Measured properties

According to lab measurements, Si (for P) has an activation energy of diffusion of 3.686 eV.
According to lab measurements, LiNaSO4 (bcc, for Cd) has an activation energy of diffusion of 0.34 eV.
In the laboratory, CdTe (film, bulk diffusion of CdS into CdTe, in CdCl2 and O2 vapour, for S) shows an activation energy of diffusion of 2.8 eV.
In the laboratory, CoO (NaCl structure, approximate, self-diffusion at fixed oxygen pressure, for Co) shows an activation energy of diffusion of 1.8 eV.
According to lab measurements, Cd (from alloy with 4 at% Hg, for Hg, 429 to 475 K) has an activation energy of diffusion of 0.84994 eV.
In the laboratory, PbS (doped with 0.5 mol% Bi2S3, for S) shows an activation energy of diffusion of 0.69 eV.
In the laboratory, Zn (for Zn, along c) shows an activation energy of diffusion of 0.93 eV.
In the laboratory, Fe (Im-3m, α, triply zone-refined iron; break in slope at 50 °C, for H) shows an activation energy of diffusion of 0.069 eV.
According to lab measurements, CdTe (for Cu, 523 to 653 K) has an activation energy of diffusion of 0.7 eV.
In the laboratory, La1.9Sr0.1NiO4 (tabulated as chemical diffusion, in air, for O) shows an activation energy of diffusion of 0.57 eV.
In the laboratory, Ar (solid, for Ar, 79 K) shows an activation energy of diffusion of 0.1674 eV.
According to lab measurements, Ta (Im-3m, bcc, dilute limit, above 250 K, for H) has an activation energy of diffusion of 0.136 eV.
In the laboratory, Pb (fit over all existing self-diffusion data, for Pb) shows an activation energy of diffusion of 1.13 eV.
In the laboratory, Nd2O3 (polycrystal, oxygen pressure 0.04 to 0.4 atm, for O, 973 to 1273 K) shows an activation energy of diffusion of 1.34 eV.
According to lab measurements, Si (doubly negative-defect term, proportional to (n/ni)^2, for P) has an activation energy of diffusion of 4.37 eV.
In the laboratory, Cu0.834Sn0.166 (β, for Cu, 813 to 1008 K) shows an activation energy of diffusion of 0.86 eV.